AgBr (indirect interstitial (interstitialcy) mechanism, for Ag) | experimental | interstitial migration energy 0.08 eV
AgCl (for Ag) | experimental | interstitial migration energy 0.1 eV
Cu (stage Ie recovery after electron irradiation, attributed to free interstitial migration, for Cu) | experimental | interstitial migration energy 0.12 eV
Ni (self-interstitial, for Ni) | experimental | interstitial migration energy 0.15 eV
Ni (Fm-3m, fcc, for Ni) | experimental | interstitial migration energy 0.15 eV
Mo (bcc, self-interstitial, for Mo) | experimental | interstitial migration energy 0.083 eV